Reported measurements

InAs (F-43m, zincblende) by measurement -> band gap 0.4 eV
Cu2O (cuprite) by measurement -> band gap 2.2 eV
Fe2O3 (maghemite, n-type) by measurement -> band gap 2.0 eV
InN (P63mc, film, 1.2e+18 carriers per cm³, wurtzite, n-type, carrier-renormalized gap, Burstein-Moss shift removed by line-shape analysis, spectroscopic ellipsometry, 298 K) by measurement -> band gap 0.6 eV
GaN (p-type) by measurement -> band gap 3.4 eV
KBa2SnS4Br (orthorhombic) by measurement -> band gap 1.9 eV
GaN by measurement -> band gap 3.3 eV
ZnS (hexagonal (C6v), direct) by measurement -> band gap 3.9 eV
AlN (film, approximate, bandgap-related spectral feature, reflectance difference spectroscopy) by measurement -> band gap 6.1 eV
InP (0 K) by measurement -> band gap 1.4 eV
RbGaSnS4 (α, cubic) by measurement -> band gap 2.7 eV
SrS (Fm-3m, NaCl structure, indirect, X-Gamma, 2 K) by measurement -> band gap 4.3 eV